composition, source, formation enthalpy [kJ/mol]
NbO (298 K), lab-measured, -406.12
Al2O3 (298 K), lab-measured, -1678.2
"LiCl (powder, 298.15 K)", lab-measured, -408.27
Se4N4 (298.15 K), lab-measured, 679
NbC (298 K), lab-measured, -140.6
"FeS2 (Pnnm, marcasite, 298 K)", lab-measured, -154.8
"KOH (α, 298.15 K)", lab-measured, -424.72
PbSO4 (298 K), lab-measured, -920
NbN (298.15 K), lab-measured, -236.4
Sr2TiO4 (298 K), lab-measured, -2309.2
"MgSO4(H2O)7 (P212121, epsomite, 298 K)", lab-measured, -3389
Rh2O (298 K), lab-measured, -96
Sb2O3 (298 K), lab-measured, -715
"Cu3(OH)2(CO3)2 (azurite, 298 K)", lab-measured, -1632.2
Ca3(PO4)2 (298 K), lab-measured, -4097.8
RuO2, lab-measured, -305